ZrSe2 (P-3m1, 1T) | measured | band gap 1.1 eV
Na2KSb (film, approximate, Cs-treated photocathode, p-type) | measured | band gap 1.0 eV
Zn0.94Mg0.06O (film, sputtered from MgO and ZnO targets) | measured | band gap 3.38 eV
C (Fd-3m, diamond, natural type IIa) | measured | band gap 5.5 eV